Measured properties

Experiment gives CaF2 a volume thermal expansion coefficient of 56 10⁻⁶/K.

Experiment gives SiO2 (amorphous, 273 to 353 K) a volume thermal expansion coefficient of 1.29 10⁻⁶/K.

Experiments find that KClO3 (monoclinic, 195 to 294 K) has a volume thermal expansion coefficient of 220 10⁻⁶/K.

Experiment gives CaCO3 (R-3c, calcite, 500 K) a volume thermal expansion coefficient of 20.8 10⁻⁶/K.

Experiments find that Na2S2O3(H2O)5 (95 to 290 K) has a volume thermal expansion coefficient of 96 10⁻⁶/K.

Experiments find that NaI (194 to 273 K) has a volume thermal expansion coefficient of 135 10⁻⁶/K.

Experiment gives (Mg0.30Fe0.68Ca0.02)2Si2O6 (Pbca, orthopyroxene, mean from room temperature) a volume thermal expansion coefficient of 43.8 10⁻⁶/K.

Experiments find that HF (solid, 82 to 179 K) has a volume thermal expansion coefficient of 800 10⁻⁶/K.

Experiment gives CaF2 a volume thermal expansion coefficient of 56.6 10⁻⁶/K.

Experiments find that SiO2 (P42/mnm, stishovite (rutile), 293 to 873 K) has a volume thermal expansion coefficient of 18.6 10⁻⁶/K.

Experiment gives PI3 (78 to 194 K) a volume thermal expansion coefficient of 180 10⁻⁶/K.

Experiment gives BaSO4 (barite, 195 to 294 K) a volume thermal expansion coefficient of 75 10⁻⁶/K.

Experiments find that Al2O3 (800 K) has a volume thermal expansion coefficient of 25.9 10⁻⁶/K.

Experiments find that Al2O3 (R-3c, sapphire, 298 K) has a volume thermal expansion coefficient of 15.6 10⁻⁶/K.

Experiments find that Al6Si2O13 (mullite, 1073 K) has a volume thermal expansion coefficient of 17 10⁻⁶/K.

Experiment gives LiF (Fm-3m, rock salt) a volume thermal expansion coefficient of 97.83 10⁻⁶/K.